Laboratory data

- Mo (polycrystal, rolled and annealed sintered plate, slightly porous, density 10.04 g/cm3): Vickers hardness (measured) 180.67 kgf/mm²